Measured properties

PbZr0.6Ti0.4O3 (film, rhombohedral perovskite, [111]-oriented sol-gel film, approximate, along [111]) | measured | static permittivity 740
BeO (P63mc, wurtzite, along c, 300 K) | measured | static permittivity 7.65
GdScO3 (amorphous, film, approximate, common value for the scandates) | measured | static permittivity 22
BaTiO3 (film, MOCVD film on p-InSb (111)) | measured | static permittivity 743
Zn2P2O7 (ceramic, α, at microwave frequencies, sintered at 875 C for 2 h) | measured | static permittivity 7.5
Pb(Zn0.333Nb0.667)0.2(Zr0.5Ti0.5)0.8O3 (ceramic, poled ceramic, tetragonal and rhombohedral phases coexist) | measured | static permittivity 1553
Nd2Ti2O7 (ceramic, microwave frequency) | measured | static permittivity 36
KBr (at 1 MHz, 360 K) | measured | static permittivity 4.97
HgI2 (at 5 K or lower, along c, 5 K) | measured | static permittivity 8.5
HCl (solid, 97 K) | measured | static permittivity 2.9
Pb1.5Nb2O6.5 (ceramic, at microwave frequency) | measured | static permittivity 259
SrBi2Ta2O9 (film, epitaxial film, thickness independent down to 20 nm, along c) | measured | static permittivity 55
Sr0.5Ba0.5Nb2O6 (constant stress (unclamped), along polar axis, along c) | measured | static permittivity 400
Li2Mg2(WO4)3 (ceramic, microwave frequency) | measured | static permittivity 8.2
SiO2 (quartz, listed as eps33, for 0 degree X-cut, 303 K) | measured | static permittivity 4.6
TiO2 (P42/mnm, rutile, at about 100 MHz, along c) | measured | static permittivity 173
Pr2O3 (film, high-k gate dielectric, electron-beam evaporated) | measured | static permittivity 30
SrTiO3 (film, perovskite, 15 nm epitaxial film on Ge(001), approximate) | measured | static permittivity 90
CaCO3 (aragonite, natural crystal, Herrengrund, newer method, along a) | measured | static permittivity 9.8
BaCO3 (Pnma, witherite, at 1 MHz) | measured | static permittivity 8.53
Sr0.4Ca0.6TiO3 (ceramic, at microwave frequency) | measured | static permittivity 218
LiNbO3 (trigonal, in the basal plane, 298 K) | measured | static permittivity 84.6
Ba2NaNb5O15 (orthorhombic, tungsten bronze type, along a, 298 K) | measured | static permittivity 238
PbCO3 (cerussite, mineral, radio to microwave frequency) | measured | static permittivity 23
LiTaO3 (constant strain, along c) | measured | static permittivity 43
CaZn0.01Ti0.99O3 (ceramic, microwave frequency, sintered at 1250 C, slightly oxygen-deficient) | measured | static permittivity 157
K2Nb4O11 (P4/mbm, ceramic, tetragonal tungsten bronze, 1 Hz to 1 MHz, 97% dense, 298 K) | measured | static permittivity 200
NaI (Fm-3m, NaCl structure, 350 K) | measured | static permittivity 7.46
LiCl (Fm-3m, NaCl type) | measured | static permittivity 11.05
Pb0.91La0.09(Zr0.65Ti0.35)0.9775O3 (ceramic) | measured | static permittivity 5700
AlN (ceramic, at MHz, 99.8% pure) | measured | static permittivity 8.8
Pb0.8Sn0.2Te (film, intrinsic, at 9 GHz, epitaxial layer, 300 K) | measured | static permittivity 450